Experiments find that Cu2S (for Cu, 623 to 823 K) has an activation energy of diffusion of 33.5 kJ/mol.

Experiments find that TaNi8 (chemical interdiffusion in the compound, for Ni, 1423 to 1573 K) has an activation energy of diffusion of 334.1 kJ/mol.

Experiments find that Al0.135Fe0.865 (polycrystal, for Fe) has an activation energy of diffusion of 217.7 kJ/mol.

Experiment gives Fe (Im-3m, α, interstitial mechanism, for N) an activation energy of diffusion of 76.7 kJ/mol.

Experiment gives Zn0.9932Ag0.0068 (for Ag, along c, 593 to 688 K) an activation energy of diffusion of 109.2 kJ/mol.

Experiment gives Ti (β, chemical interdiffusion, for Mo, 1483 to 1873 K) an activation energy of diffusion of 196.8 kJ/mol.

Experiments find that Nb0.10Ti0.90 (polycrystal, for U, 1173 to 1673 K) has an activation energy of diffusion of 182.1 kJ/mol.

Experiment gives Ti (interstitial O with impurities present, Ti-2 at.% O, for O, 723 K) an activation energy of diffusion of 200.8 kJ/mol.

Experiments find that Y0.6Zr0.7O2.3 (Fm-3m, ceramic, cubic fluorite, sintered at 2200 C, for O) has an activation energy of diffusion of 127 kJ/mol.

Experiment gives Zr (P63/mmc, alpha, for N) an activation energy of diffusion of 231.8 kJ/mol.

Experiments find that Se (for Zn, 490 K) has an activation energy of diffusion of 28 kJ/mol.

Experiments find that La0.6Sr0.4FeO3 (chemical diffusion, oxygen-deficient (3-x), for O) has an activation energy of diffusion of 81 kJ/mol.

Experiment gives Na (bcc, second term of two-exponential fit, for Na) an activation energy of diffusion of 48.1 kJ/mol.

Experiment gives Nb0.10U0.90 (polycrystal, for U, 1073 to 1313 K) an activation energy of diffusion of 118.1 kJ/mol.

Experiments find that MgO (polycrystal, extremely pure (about 3 ppm impurity), intrinsic region, volume diffusion, for O, 1429 to 1786 K) has an activation energy of diffusion of 334.7 kJ/mol.

Experiment gives Te (for Sb, in the basal plane, 551 to 647 K) an activation energy of diffusion of 165 kJ/mol.

Experiments find that Mo (chemical diffusion, 0-10 at% Zr, for Zr, 1923 to 2108 K) has an activation energy of diffusion of 449.6 kJ/mol.

Experiment gives Cu0.612Ni0.282Zn0.106 (polycrystal, for Zn, 1128 to 1313 K) an activation energy of diffusion of 220.2 kJ/mol.

Experiments find that Ti (α, for O, 1205 to 1415 K) has an activation energy of diffusion of 203.6 kJ/mol.

Experiment gives Au (Fm-3m, fcc, for Au) an activation energy of diffusion of 176 kJ/mol.

Experiments find that Pb (for Au) has an activation energy of diffusion of 40.8 kJ/mol.

Experiment gives Sn (tetragonal, for Au, along a) an activation energy of diffusion of 74.1 kJ/mol.

Experiment gives Zr0.9836Fe0.0164 (polycrystal, for Zr, 1196 to 1520 K) an activation energy of diffusion of 145.97 kJ/mol.

Experiment gives MgO (nominally pure, for Mg) an activation energy of diffusion of 266 kJ/mol.